Reported measurements

Q: What refractive index has been measured for TiN0.6C0.4 (at 600 nm)?
A: 1.5.

Task: give the experimental result for CaSO4 (monoclinic).
Answer: refractive index 1.5

Task: give the experimental result for MgO (Fm-3m, at 589 nm, periclase, green coloured).
Answer: refractive index 1.738

Q: What refractive index has been measured for NH4H2PO4 (at 213.856 nm, relative to air, in the basal plane, 298 K)?
A: 1.626.

Q: What refractive index has been measured for Bi12GeO20 (at 633 nm, sillenite)?
A: 2.54.

Task: give the experimental result for CaSO4(H2O)2 (at 589 nm, gypsum, typical value, least principal value).
Answer: refractive index 1.52

Q: What refractive index has been measured for Na0.6Ca0.4Al1.4Si2.6O8 (at 589 nm, low-temperature plagioclase (andesine), least principal value)?
A: 1.549.

Q: What refractive index has been measured for RbH2PO4 (in the basal plane)?
A: 1.51.